Measured properties

## Cs(NbO)P2O7
Experimental results
monoclinic angle β: 95.42 °

## In4(P2S6)3 (low-temperature monoclinic)
Experimental results
monoclinic angle β: 107.67 °

## K3(Cu5AlO2)(AsO4)4 (dmisokolovite)
Experimental results
monoclinic angle β: 91.72 °

## Ca5(SiO4)2CO3 (paraspurrite)
Experimental results
monoclinic angle β: 90.58 °

## MgCl2(H2O)6 (MgCl2·6H2O type, monoclinic, 296 K)
Experimental results
monoclinic angle β: 94 °

## Mn2P2O7
Experimental results
monoclinic angle β: 102.78 °

## InAs2S3Se
Experimental results
monoclinic angle β: 107.6 °

## AsSbS3 (getchellite, synthetic, partially disordered As/Sb)
Experimental results
monoclinic angle β: 116.37 °

## Pb25.7Sn8.3Mn3.4Sb6.4S56.2 (ramosite, pseudo-hexagonal subcell, monoclinic)
Experimental results
monoclinic angle β: 93.3 °

## PbU2S5 (monoclinic)
Experimental results
monoclinic angle β: 90.132 °

## GdOOH (monoclinic)
Experimental results
monoclinic angle β: 108.9 °

## (NH4)2As2F8O2
Experimental results
monoclinic angle β: 103.9 °